Reported measurements

## Sn (gray tin, light electron, lightly doped, 100 K)
Measured results
electron mobility: 120000 cm²/(V s)

## ZnO (film, 1.7e+17 carriers per cm³, n-type, on GaAs, annealed at 500 C in oxygen, Hall)
Measured results
electron mobility: 1.89 cm²/(V s)

## InSb (film, 3.6 um epitaxial film, approximate value, dislocation-limited, 77 K)
Measured results
electron mobility: 80000 cm²/(V s)

## Hg0.838Cd0.162Te (9.2e+15 carriers per cm³, n-type, 77 K)
Measured results
electron mobility: 350000 cm²/(V s)

## GaAs (F-43m, zincblende, lattice mobility, 300 K)
Measured results
electron mobility: 8800 cm²/(V s)

## Si (rounded to two digits, 298 K)
Measured results
electron mobility: 1500 cm²/(V s)

## Ge (n-type, doped, 295 K)
Measured results
electron mobility: 3900 cm²/(V s)

## Nd0.1Co4Sb12 (9e+19 carriers per cm³, filled skutterudite, nominal filling, 3.2% void occupancy found)
Measured results
electron mobility: 16.1 cm²/(V s)

## SnO2 (film, 3.9e+14 carriers per cm³, RF sputtered at 100 C, Ar:O2 = 5:5, Hall)
Measured results
electron mobility: 5.227 cm²/(V s)

## SnO2 (film, 1.4e+20 carriers per cm³, n-type film deposited on room-temperature substrate)
Measured results
electron mobility: 12.11 cm²/(V s)

## SiC (P63mc, film, 2.3e+19 carriers per cm³, 6H, n-type, N-doped epilayer, Hall)
Measured results
electron mobility: 88 cm²/(V s)

## Ge (undoped, 300 K)
Measured results
electron mobility: 3900 cm²/(V s)

## CdS (hexagonal, 300 K)
Measured results
electron mobility: 300 cm²/(V s)

## CdS (0.3-8 ohm cm at room temperature, Hall, 200 K)
Measured results
electron mobility: 240 cm²/(V s)

## InP (film, 1.2e+15 carriers per cm³, n-type, undoped epitaxial layer, MOCVD, Hall, 77 K)
Measured results
electron mobility: 75000 cm²/(V s)

## Ge (low field, intrinsic or lightly doped, 300 K)
Measured results
electron mobility: 3900 cm²/(V s)

## GaN (film, 3.7e+17 carriers per cm³, n-type, Si-doped, OMVPE on 6H-SiC, carriers = donor concentration)
Measured results
electron mobility: 411 cm²/(V s)

## SiC (9e+15 carriers per cm³, 6H, undoped n-type, maximum value, Hall)
Measured results
electron mobility: 112 cm²/(V s)

## Pb0.83Sn0.17Te (77 K)
Measured results
electron mobility: 40000 cm²/(V s)

## ZnO (film, 2.8e+16 carriers per cm³, nominally undoped, three-step PLD on c-sapphire, in the basal plane, Hall, 300 K)
Measured results
electron mobility: 119 cm²/(V s)

## GaAs (1.1e+16 carriers per cm³, n-type, Cr-doped, neutron transmutation doped, annealed 800 C, Hall, 300 K)
Measured results
electron mobility: 2380 cm²/(V s)

## GaAs (film, 8.6e+13 carriers per cm³, undoped n-type epitaxial layer, ND+NA 1.42e14 cm-3, 77 K)
Measured results
electron mobility: 136000 cm²/(V s)

## GaAs (0.2 ohm cm, 300 K)
Measured results
electron mobility: 8500 cm²/(V s)

## ZnO (6.6e+17 carriers per cm³, hexagonal, hydrothermal, n-type, in the basal plane, Hall)
Measured results
electron mobility: 80 cm²/(V s)

## Ga2O3 (C2/m, film, 1e+18 carriers per cm³, β, Sn-doped, mist-CVD homoepitaxial on (010), highest of series)
Measured results
electron mobility: 45 cm²/(V s)

## Ge (maximum (intrinsic or purest) value, 300 K)
Measured results
electron mobility: 3900 cm²/(V s)

## B
Measured results
electron mobility: 0.7 cm²/(V s)

## InAs (F-43m, zincblende, approximate, doping below 1e15 cm-3, 77 K)
Measured results
electron mobility: 300000 cm²/(V s)

## GaAs (77 K)
Measured results
electron mobility: 205000 cm²/(V s)

## GaN (1.1e+18 carriers per cm³, hexagonal, n-type, Hall)
Measured results
electron mobility: 290 cm²/(V s)

## GaAs (doped, doping level misprinted in source, 298 K)
Measured results
electron mobility: 5000 cm²/(V s)

## SnO2 (film, 2.5e+20 carriers per cm³, F-doped, 0.74% F:Sn, sprayed coating, DC electrical, 298 K)
Measured results
electron mobility: 31.2 cm²/(V s)